composition	cohesive energy (experimental) [kJ/mol]
Rb (atomization enthalpy)	88
Rh (atomisation enthalpy at 298 K from standard-state element, 298 K)	556
Cs (sublimation enthalpy at 298 K, 298 K)	76.7
Ni (fcc, heat of sublimation)	429.7
Ge (enthalpy of atomization)	376
Ru (standard enthalpy of atomisation)	640
Bi (enthalpy of atomization from standard state, 298 K)	207
Mg (enthalpy of atomisation at 25 C, 298 K)	146